Table 4. Forbidden gap of some solids
Material	E_g (eV)
CeNi2Sn2	0
NiBr2	3.5